{"formula": "(Co(NH3)5Cl)Cl2 (298.15 K)", "source": "experimental", "standard entropy [J/(mol K)]": 366}
{"formula": "Hg2SO4 (298.15 K)", "source": "experimental", "standard entropy [J/(mol K)]": 200.8}